Values from experiment

La1.9Sr0.1CuO4 (oxygen-deficient) | lab-measured | superconducting temperature 17 K
SmFe0.89Ir0.11AsO (1111-type) | lab-measured | superconducting temperature 18 K
Mo2B | lab-measured | superconducting temperature 5.3 K
YBa2Cu3O7 (film, biaxially textured film on buffered MgO) | lab-measured | superconducting temperature 91 K
Nb58Rh26Ni16 (amorphous, liquid-quenched) | lab-measured | superconducting temperature 3.4 K
CHf0.25Nb0.75 | lab-measured | superconducting temperature 7 K
Ti79.7Nb20.3 (cold-worked wire, quenched from 950 C before final working) | lab-measured | superconducting temperature 6.75 K
Hg (solid, isotopic sample, average atomic mass 203.4 u) | lab-measured | superconducting temperature 4.146 K
LaRu3Si2 (LaRu3Si2 type, hexagonal) | lab-measured | superconducting temperature 7.6 K
MoN (hexagonal, onset, approximate) | lab-measured | superconducting temperature 13.5 K
Hf8Nb33Ta34Ti11Zr14 (Im-3m) | lab-measured | superconducting temperature 7.3 K
SrTiO3 (perovskite, approximate, doped, depends on carrier concentration) | lab-measured | superconducting temperature 0.3 K
Ti0.20Zr0.55Nb0.25 (quenched) | lab-measured | superconducting temperature 7.5 K
Nb3Al (highest reported) | lab-measured | superconducting temperature 18.7 K
HoBa2Cu4O8 (18O isotope substituted) | lab-measured | superconducting temperature 78.5 K
PdBiSe (Pa-3, C2) | lab-measured | superconducting temperature 1 K